formula & method & refractive index \\
\hline
LiNbO3 (at 1300 nm, along c) & experiment & 2.1 \\
NaCa2Al5Si5O20(H2O)6 (at 589 nm, thomsonite, greatest principal value) & experiment & 1.5 \\
Si (at 1050 nm) & experiment & 3.6 \\
Pt(NH3)2(NO2)Br (isomer with NH3 trans to NH3, greatest principal value) & experiment & 1.8 \\
Li2CO3 (at 589 nm, monoclinic, greatest principal value, 298 K) & experiment & 1.6 \\
Zn4Si2O7(OH)2(H2O) (at 589 nm, calamine, greatest principal value) & experiment & 1.6 \\
PbTe (long-wavelength electronic limit) & experiment & 5.6 \\
Sb2S3 (film, at 589 nm) & experiment & 3 \\
(NH4)2Mg(CrO4)2(H2O)6 (at 589 nm, least principal value) & experiment & 1.6 \\
LiF (at 200 nm, cubic, 298 K) & experiment & 1.4 \\
SiO2 (amorphous, at 190 nm, fused silica) & experiment & 1.6 \\
Al2O3 (at 4000 nm, sapphire) & experiment & 1.7 \\
CsSc(SO4)2 (P321, at 589 nm, trigonal, anhydrous alum type, along c) & experiment & 1.6 \\
Ge (at 488 nm) & experiment & 4.2 \\
TiO2 (powder, rutile, average over directions) & experiment & 2.7 \\
Na (film, at 253.6 nm, vacuum deposited) & experiment & 0.026 \\
Ca2Al1.89Fe1.11Si3O12(OH) (at 589 nm, epidote, greatest principal value) & experiment & 1.8 \\
PbSe (at 826.6 nm) & experiment & 4.6 \\
(PbMg0.3333Nb0.6667O3)0.65(PbTiO3)0.35 (at 633 nm, poled along <001>, along c, 298 K) & experiment & 2.6 \\
InP (film, at 450 nm, evaporated layer) & experiment & 3.7 \\
NH4H2PO4 (at 365.3 nm, along c, 298 K) & experiment & 1.5 \\
LiHoF4 (I41/a, at 589 nm, along c) & experiment & 1.5 \\
PbO2 (at 589 nm, plattnerite, in the basal plane) & experiment & 2.3 \\
Ca2Al2SiO7(H2O)8 (at 589 nm, gehlenite hydrate, hexagonal plates, mean index) & experiment & 1.5 \\